## C (P63/mmc, graphite, 298.15 K)
Measured results
heat capacity: 2.1 cal/(mol K)

## CsClO4 (298 K)
Measured results
heat capacity: 26 cal/(mol K)